Values from experiment

As measured, Se (hexagonal, 293 K) is found to have a heat capacity of 25.3 J/(mol K).